Experimental results

Measurements on La0.7Ca0.15MnO3 (orthorhombic perovskite, 298 K) yield a unit cell of a = 5.484 Å, b = 5.502 Å, c = 7.754 Å.

Measurements on Fe2.46Si0.54O4 (powder, spinelloid V) yield a unit cell of a = 5.857 Å, b = 8.891 Å, c = 8.354 Å.

Measurements on MnSe (Fm-3m, alpha, NaCl type, 250 K) yield a unit cell of a = 5.456 Å.

By experiment, one obtains for N2H5Br (solid, monoclinic) a unit cell of a = 12.85 Å, b = 4.54 Å, c = 11.94 Å.

Measurements on Pd16S7 (powder, cubic, nominal Pd2.2S) yield a unit cell of a = 8.93 Å.

By experiment, one obtains for Cu0.58Ag3.11Pb1.10Bi6.65S13 (mummeite) a unit cell of a = 13.47 Å, b = 4.06 Å, c = 21.63 Å.

By experiment, one obtains for CsPr(SO4)2(H2O)4 (monoclinic) a unit cell of a = 6.671 Å, b = 19.054 Å, c = 8.839 Å.

By experiment, one obtains for Cs4Re6S13 a unit cell of a = 10.016 Å, b = 17.214 Å, c = 13.73 Å.

By experiment, one obtains for Ca2SiO4 (γ (olivine type)) a unit cell of b = 6.782 Å, c = 5.091 Å.

By experiment, one obtains for Ca2Mn(PO4)2(H2O)2 (fairfieldite, triclinic cell) a unit cell of a = 5.79 Å, b = 6.57 Å, c = 5.51 Å.

Measurements on YCo2 (Fd-3m, powder, Laves phase) yield a unit cell of a = 7.216 Å.

By experiment, one obtains for Tl8.50Sn1.50Te6 (powder, tetragonal, 298 K) a unit cell of a = 8.825 Å, c = 13 Å.

By experiment, one obtains for Cr4Ge7 (powder, tetragonal defect disilicide (Mn11Si19 type)) a unit cell of a = 5.82 Å, c = 19.06 Å.

By experiment, one obtains for Cu2Sb (P4/nmm, Cu2Sb type) a unit cell of a = 4 Å, c = 6.1 Å.

By experiment, one obtains for Zn5(OH)8(NO3)2(H2O)2 a unit cell of a = 19.48 Å, b = 6.238 Å, c = 5.517 Å.

Measurements on MnPt3 (Pm-3m, ordered Cu3Au type) yield a unit cell of a = 3.9 Å.

Measurements on K0.66Sn4.82Bi11.18Se22 (monoclinic) yield a unit cell of a = 15.777 Å, b = 4.167 Å, c = 17.358 Å.

By experiment, one obtains for BaSnO3 (Pm-3m, cubic perovskite) a unit cell of a = 4.12 Å.

Measurements on Ta5Si3 (T1, tetragonal) yield a unit cell of a = 9.82 Å.

By experiment, one obtains for GaSb4S6Se (orthorhombic) a unit cell of a = 11.44 Å, b = 14.17 Å, c = 3.7 Å.

By experiment, one obtains for C3N4 (cubic, recovered at ambient conditions) a unit cell of a = 3.878 Å.

Measurements on Cr7C3 (P31c, hexagonal) yield a unit cell of a = 14.01 Å, c = 4.532 Å.

By experiment, one obtains for Ba10(CrO4)6Cl2 (P63/m, apatite) a unit cell of c = 7.764 Å.

By experiment, one obtains for CuO (tenorite) a unit cell of a = 4.66 Å, b = 3.42 Å, c = 5.12 Å.